Experimental results

| formula | piezoelectric coefficient d14 [pC/N], measured |
|---|---|
| Bi12SiO20 (cubic) | 40 |
| SiO2 (α-quartz, left-handed) | 0.67 |
| SiO2 (quartz, X-cut) | 0.727 |
| TeO2 (tetragonal) | 8.1 |
| NaClO3 (cubic, 298 K) | 1.73 |
| SiO2 (α-quartz, left-handed quartz, 293 K) | 0.67 |
| SiO2 (quartz) | -0.73 |
| NaBrO3 (cubic, 298 K) | 2.7 |
| La3Ta0.5Ga5.5O14 (langasite type) | 3.68 |
| Bi12GeO20 | 37.58 |
| GaAs (cubic) | 2.6 |